formula & method & surface energy [J/m²] \\
\hline
Si ((111) face, in liquid nitrogen, 77 K) & experiment & 1.2 \\
C (Fd-3m, (111) face, diamond, fracture surface energy from cleavage) & experiment & 5.5 \\
MgO (in liquid nitrogen, 77 K) & experiment & 1.5 \\
BaF2 ((111) face, extrapolated to 0 K, 0 K) & experiment & 0.35 \\
GaP ((110) face) & experiment & 1.5 \\
UO2 ((111) face, extrapolated to 0 K, 0 K) & experiment & 1.4 \\
CaCO3 (fracture surface energy by cleavage, in liquid N2, 77 K) & experiment & 0.3 \\
GaAs ((110) face) & experiment & 0.73 \\
UO2 ((111) face, extrapolated to 0 K) & experiment & 1.05 \\
NaCl (fracture surface energy, in liquid N2, 77 K) & experiment & 0.3 \\
BaF2 ((111) face, effective fracture surface energy, in liquid N2, 77 K) & experiment & 0.28 \\
MgO ((001) face, extrapolated to 0 K) & experiment & 1.2 \\